Reported measurements

Researchers measured AlN (substrate material) and found that its linear thermal expansion coefficient is 4.6 10⁻⁶/K.
Researchers measured Al2O3 (ceramic, dense sintered) and found that its linear thermal expansion coefficient is 7.65 10⁻⁶/K.
Researchers measured Ag0.709Cd0.291 (polycrystal, well-annealed, provisional values, 30 wt% Cd, 800 K) and found that its linear thermal expansion coefficient is 25.6 10⁻⁶/K.
Researchers measured LiI (Fm-3m, NaCl type) and found that its linear thermal expansion coefficient is 58 10⁻⁶/K.
When SiO2 (amorphous, fused quartz glass, listed as quartz, 293 K) is measured, the linear thermal expansion coefficient is 0.59 10⁻⁶/K.
Researchers measured Eu8Ga16Ge30 (clathrate type I, 160 to 295 K) and found that its linear thermal expansion coefficient is 8.25 10⁻⁶/K.
Researchers measured Ni (film, electrodeposited, Watts bath, 293 to 673 K) and found that its linear thermal expansion coefficient is 16.2 10⁻⁶/K.
When CaCO3 (calcite, in the basal plane, 298 K) is measured, the linear thermal expansion coefficient is -5.22 10⁻⁶/K.
Researchers measured Sb (in the basal plane, 293 to 373 K) and found that its linear thermal expansion coefficient is 8 10⁻⁶/K.
Researchers measured SrVO3 (oxygen-nonstoichiometric (3-delta), in 10% H2-N2, 300 to 1223 K) and found that its linear thermal expansion coefficient is 18 10⁻⁶/K.
When ZnS (standard grade, 300 K) is measured, the linear thermal expansion coefficient is 6.8 10⁻⁶/K.
Researchers measured KI (100 K) and found that its linear thermal expansion coefficient is 30.3 10⁻⁶/K.
Researchers measured SiO2 (amorphous, fused silica, Corning 7940, 73 K) and found that its linear thermal expansion coefficient is -0.6 10⁻⁶/K.
When PuO2 (Fm-3m, fluorite, 293 to 1200 K) is measured, the linear thermal expansion coefficient is 11.61 10⁻⁶/K.
When Co3O4 (spinel, 1073 K) is measured, the linear thermal expansion coefficient is 9.3 10⁻⁶/K.
When Mo (high-purity Mo, 288 to 338 K) is measured, the linear thermal expansion coefficient is 4.89 10⁻⁶/K.
Researchers measured Lu2Fe14B (paramagnetic, mean from Curie temperature to 1000 K) and found that its linear thermal expansion coefficient is 15.6 10⁻⁶/K.
Researchers measured BN (ceramic, hot-pressed, textured, along perpendicular to hot-pressing direction, 293 to 1273 K) and found that its linear thermal expansion coefficient is 0.7 10⁻⁶/K.
Researchers measured C (Fd-3m, diamond, 273 to 673 K) and found that its linear thermal expansion coefficient is 2.8 10⁻⁶/K.
Researchers measured Al2O3 (polycrystal, 273 to 1300 K) and found that its linear thermal expansion coefficient is 8.18 10⁻⁶/K.
Researchers measured Al (wrought) and found that its linear thermal expansion coefficient is 23 10⁻⁶/K.
Researchers measured AlPO4 (berlinite, first-order coefficient, along a) and found that its linear thermal expansion coefficient is 15.9 10⁻⁶/K.
Researchers measured Ca6Th4(SiO4)6O2 (along c, 1173 K) and found that its linear thermal expansion coefficient is 11.4 10⁻⁶/K.
Researchers measured La1.85Sr0.15CuO4 (polycrystal, average, no preferred orientation, 293 K) and found that its linear thermal expansion coefficient is 12 10⁻⁶/K.